In the laboratory, V (cubic, along [111], 298 K) shows a longitudinal speed of sound of 5.93 km/s.

In the laboratory, SiO2 (quartz, along [10-10]) shows a longitudinal speed of sound of 6.006 km/s.

According to lab measurements, PbMoO4 (along [001]) has a longitudinal speed of sound of 3.75 km/s.

In the laboratory, Al2O3 (ceramic, average over several tests, density 3.9 g/cm3) shows a longitudinal speed of sound of 10.7 km/s.

According to lab measurements, Mo has a longitudinal speed of sound of 6.3 km/s.

According to lab measurements, MgSiO3 (Pnma, perovskite, 298 K) has a longitudinal speed of sound of 10.88 km/s.

According to lab measurements, RbC24 (stage 2, along c, 298 K) has a longitudinal speed of sound of 4.09 km/s.

According to lab measurements, TlBr (along [110], 293 K) has a longitudinal speed of sound of 2.12 km/s.

According to lab measurements, Cu (quasi-isotropic, 298 K) has a longitudinal speed of sound of 4.678 km/s.

According to lab measurements, Si has a longitudinal speed of sound of 9.1 km/s.

In the laboratory, MgSiO3 (bridgmanite) shows a longitudinal speed of sound of 10.94 km/s.

According to lab measurements, Pb0.71Sn0.29Te (Fm-3m, NaCl type, along [110], 298 K) has a longitudinal speed of sound of 2.93 km/s.

According to lab measurements, MgSiO3 (polycrystal, orthopyroxene) has a longitudinal speed of sound of 8.36 km/s.

In the laboratory, Ta shows a longitudinal speed of sound of 4.16 km/s.

According to lab measurements, Pd64Fe16P20 (amorphous, 298 K) has a longitudinal speed of sound of 4.53 km/s.

In the laboratory, Si shows a longitudinal speed of sound of 9.05 km/s.